composition & method & optical gap [eV] \\
\hline
C (amorphous, film, diamond-like carbon, laser-ablated from graphite, 248 nm, 1.4e8 W/cm2, 15-27% sp2) & experiment & 1.7 \\
IrS2 (Pnma, polycrystal, orthorhombic, p-type) & experiment & 0.9 \\
EuS (Fm-3m, rock salt, 4f-5d transition) & experiment & 1.6 \\
Si (amorphous, film, hydrogenated, solar-cell material) & experiment & 1.7 \\
WO3 (film, hydrated anodic layer dehydrated by annealing in argon at 350 C, photocurrent spectroscopy) & experiment & 2.6 \\
Ag8SiSe6 (β'', absorption edge, 295 K) & experiment & 1.0 \\
CdS (film, cubic (zincblende), chemical bath deposited on ITO, annealed in N2 at 250 C, optical transmission and reflection, 298 K) & experiment & 2.4 \\
ZnO (film, doped with 3 mol% Al, Burstein-Moss shifted) & experiment & 3.4 \\
AlSb (indirect, optical absorption edge, 300 K) & experiment & 1.6 \\
CdCr2Se4 (Fd-3m, spinel, absorption edge) & experiment & 1.3 \\
SiC (P63mc, 4H, excitonic gap, 0 K) & experiment & 3.3 \\
Zn0.57Co0.43O (film, 90 nm thick film, Tauc plot) & experiment & 3.5 \\
La2S3 (I-43d, film, γ, Th3P4 type, approximate absorption edge, optical absorption, 298 K) & experiment & 3.0 \\
EuS (fcc, 4f7 to 5d t2g gap) & experiment & 1.6 \\
CdS (film, cubic, direct, as deposited, Tauc plot from transmittance, 300 K) & experiment & 2.4 \\
MoO3 (film, hexagonal h-MoO3, indirect, grown on wood at pH 1.0, UV-vis Tauc plot) & experiment & 3.0 \\
ZnO (film, Ga-doped, magnetron sputtered at 300 C) & experiment & 3.6 \\
Na0.97K0.03NbO3 (powder, orthorhombic, direct allowed Tauc fit, UV-visible absorption) & experiment & 3.4 \\
ZnO (amorphous, film, direct, as deposited by PLD at room temperature, Tauc plot, 298 K) & experiment & 3.8 \\
La0.8Ca0.2Cr0.9Co0.1O3 (direct-gap Tauc extrapolation, UV-visible absorption) & experiment & 2.4 \\
CuGaO2 (film, 1.7e+18 carriers per cm³, approximate, p-type) & experiment & 3.6 \\
ZnO (film, direct, Tauc plot) & experiment & 3.3 \\
SiC (F-43m, film, 3C, indirect exciton energy gap, not corrected for exciton binding; undoped n-type CVD film, photoluminescence excitation, 5 K) & experiment & 2.4 \\
In2O3 (film, doped with 1 at% Eu (Eu/In), direct transition, Tauc plot) & experiment & 4.2 \\